CuMn14Fe(OH)6(AsO3)5(SiO4)2(AsO4) (R3, dixenite) | experimental | unit cell a = 8.233 Å, c = 37.499 Å